composition, source, refractive index
"KGd(WO4)2 (wolframite type, greatest principal value)", experimental, 2.049
"Fe5(PO4)4(OH)2(H2O)2 (at 589 nm, giniite, least principal value)", experimental, 1.775
"KHCO3 (at 589 nm, greatest principal value, 298 K)", experimental, 1.578
"Rb2Pt(CN)4(H2O)3 (at 589 nm, least principal value)", experimental, 1.6111
"Zn2Fe3(AsO4)3(OH)4(H2O)10 (Cm, at 589 nm, mapimite, middle principal value)", experimental, 1.678
"K2PtCl6 (at 589 nm, approximate)", experimental, 1.825
"NaH2PO3(H2O)2.5 (at 589 nm, monoclinic, greatest principal value)", experimental, 1.449
"H7NH4Ca2(PO4)4(H2O)2 (at 589 nm, least principal value)", experimental, 1.525
"CdS (at 1150 nm, hexagonal, point group 6mm, along c)", experimental, 2.336
"RbH2AsO4 (at 347 nm, in the basal plane, 293 K)", experimental, 1.6
Ta (at 579 nm), experimental, 2.05
"SrSO4 (at 687 nm, celestine, middle principal value, 291 K)", experimental, 1.6198
"K2(UO2)(SO4)2(H2O)2 (at 589 nm, greatest principal value)", experimental, 1.5705
"GaP (polycrystal, at 620 nm, Se- or Te-doped, n~1e18 cm-3, 87 K)", experimental, 3.28
"KClO4 (at 589 nm, orthorhombic, greatest principal value, 298 K)", experimental, 1.476
"PbSbO2Cl (at 589 nm, nadorite, middle principal value)", experimental, 2.35
"HgGa2S4 (at 1064 nm, in the basal plane, 298 K)", experimental, 2.56
"BaSiO3 (at 589 nm, orthorhombic, middle principal value)", experimental, 1.674
Hg2Cl2 (in the basal plane), experimental, 1.96
Al2O3 (at 643 nm), experimental, 1.7655
"Na2Ca8(SiO3)3Si2O7(OH)6(H2O)8 (at 589 nm, jennite, greatest principal value)", experimental, 1.571
"Ca5Si6O16(OH)2(H2O)6 (Imm2, at 589 nm, plombierite, least principal value)", experimental, 1.57
"Se (at 10600 nm, trigonal (point group 32), along c, 296 K)", experimental, 3.41
"CaAl2Si4O12(H2O)4 (at 589 nm, leonhardite, middle principal value)", experimental, 1.514
"Mg2SiO4 (Pnma, at 589 nm, forsterite, least principal value)", experimental, 1.635
"(NH4)2GeF6 (at 589 nm, in the basal plane)", experimental, 1.428
"BeMg3Al8O16 (at 589 nm, taaffeite, along c)", experimental, 1.719
"KCl (at 884 nm, sylvine)", experimental, 1.481
"Mg5Al2(OH)12Cl4 (at 589 nm, koenenite)", experimental, 1.52
"Al2O3 (R-3c, at 10000 nm, corundum, in the basal plane, 298 K)", experimental, 0.88
"CdSe (at 10000 nm, in the basal plane, 298 K)", experimental, 2.4294
"KAlSi3O8 (at 589 nm, monoclinic K-feldspar, least principal value)", experimental, 1.518